Ag (fcc, 293 K) | lab-measured | resistivity 1.6 μΩ cm
Sn (electrical conductivity, 298 K) | lab-measured | resistivity 11.5 μΩ cm
Au0.927Cr0.073 (2.05 wt% Cr resistance alloy, 293 K) | lab-measured | resistivity 33 μΩ cm
MnAl3 | lab-measured | resistivity 500 μΩ cm
Ag (bulk) | lab-measured | resistivity 1.59 μΩ cm
Ti (film, as-deposited sputtered film) | lab-measured | resistivity 71.5 μΩ cm
TiB2 (hexagonal) | lab-measured | resistivity 9 μΩ cm
Ti (near room temperature, 298 K) | lab-measured | resistivity 42 μΩ cm
Cu0.840Ni0.160 (293 K) | lab-measured | resistivity 19.83 μΩ cm
Pb (polycrystal, wire, given as conductivity, 288 K) | lab-measured | resistivity 21.9 μΩ cm
Pd (293 K) | lab-measured | resistivity 9.8 μΩ cm
TaGeSi (298 K) | lab-measured | resistivity 60 μΩ cm
As (293 K) | lab-measured | resistivity 33.5 μΩ cm
Fe (polycrystal, electrolytic iron powder, about 99% pure, cold-rolled strip annealed at 700 C) | lab-measured | resistivity 10.6 μΩ cm
Ni (bulk metal, 273 K) | lab-measured | resistivity 6.14 μΩ cm
Sn (metallurgical (not electrodeposited)) | lab-measured | resistivity 11.8 μΩ cm
Ni (conductivity, ideal phonon-limited part, 300 K) | lab-measured | resistivity 6.99 μΩ cm
Mo (Im-3m, bcc) | lab-measured | resistivity 5.59 μΩ cm
Ti (commercially pure, 293 K) | lab-measured | resistivity 54 μΩ cm
Pt0.823Ru0.177 (10 wt% Ru alloy, 293 K) | lab-measured | resistivity 43 μΩ cm
La (α, usually mixed α-hcp and fcc, 298 K) | lab-measured | resistivity 61.5 μΩ cm
C (polycrystal, graphite, pyrolytic graphite, highly oriented, in the basal plane) | lab-measured | resistivity 479 μΩ cm
WSi2 (bulk material, depends strongly on preparation) | lab-measured | resistivity 12.5 μΩ cm
Ni (listed as dc conductivity, 298 K) | lab-measured | resistivity 6.9 μΩ cm
ZrN (cubic) | lab-measured | resistivity 21 μΩ cm
Nb4AlC3 (ceramic) | lab-measured | resistivity 75.2 μΩ cm
TiNi (Ti-55 wt% Ni, nominally equiatomic, 293 K) | lab-measured | resistivity 80 μΩ cm
Ag (printed as conductivity, 293 K) | lab-measured | resistivity 1.6 μΩ cm
Au (electrical conductivity, 298 K) | lab-measured | resistivity 2.35 μΩ cm
Ta (293 K) | lab-measured | resistivity 12.43 μΩ cm
W (3000 K) | lab-measured | resistivity 90.4 μΩ cm
Au (bulk electrical conductivity) | lab-measured | resistivity 2.27 μΩ cm